Mg0.27Zn0.73O's band gap is around 3.92 eV.

Take the band gap of BiZn₂VO₆ to be 2.4 eV.

CsZnDyTe₃ is characterized by a band gap of 2.12 eV.

With a band gap of 1.28 eV, ZnCr₂Se₄ is a semiconductor.